Laboratory data

NaCl (Fm-3m, rock salt, for Na-Cl) | experimental | bond length 2.83 Å
UPt2Si2 (P4/nmm, CaBe2Ge2 type, shorter of two U-Pt distances, for U-Pt) | experimental | bond length 3.211 Å
KPtCl3(NH3)(H2O) (Cmc21, Cl(1) site, for Pt-Cl) | experimental | bond length 2.317 Å
NiAs (P63/mmc, NiAs type, for Ni-As) | experimental | bond length 2.43 Å
KCr(SO4)2(H2O)12 (alum, water H2O(1), first H, for O-H) | experimental | bond length 1.02 Å
C (Fd-3m, diamond, crystalline, for C-C) | experimental | bond length 1.54 Å
Ca(OH)2 (for O-H) | experimental | bond length 0.94 Å
LiBr (Fm-3m, NaCl type (B1), for Li-Br) | experimental | bond length 2.747 Å
In2O3 (Ia-3, cubic bixbyite, shortest of three unequal distances, In site with face-diagonal opposite corners unoccupied, for In-O) | experimental | bond length 2.13 Å
Th2S5 (Pbcn, orthorhombic, shortest of several Th-S distances, for Th-S) | experimental | bond length 2.861 Å
BaTeO3(H2O) (for Te-O) | experimental | bond length 1.85 Å
Mg(OH)2 (P-3m1, CdI2 type, for Mg-O) | experimental | bond length 2.09 Å
Er (P63/mmc, hcp, for Er-Er, 293 K) | experimental | bond length 3.466 Å
Co (P63/mmc, hcp, for Co-Co, 298 K) | experimental | bond length 2.497 Å
OsTe2 (Pa-3, pyrite, for Os-Te) | experimental | bond length 2.66 Å
Pu5Pt3 (P63/mcm, Mn5Si3 type, for Pu-Pt) | experimental | bond length 2.92 Å